Measured properties

composition & method & unit cell \\
\hline
NbTe4 (P4cc, average unmodulated substructure) & experiment & a = 6.5 Å, c = 6.84 Å \\